Researchers measured DyMnO3 (orthorhombic) and found that its unit cell is b = 5.828 Å.
When Ag3Sb (TiCu3 family, superstructure not established) is measured, the unit cell is a = 5.97 Å.
Researchers measured LuGaMnO4 (R-3m, (1,1)-type) and found that its unit cell is c = 25.54 Å.
Researchers measured Fe (Fm-3m, fcc, metastable fcc phase) and found that its unit cell is a = 3.59 Å.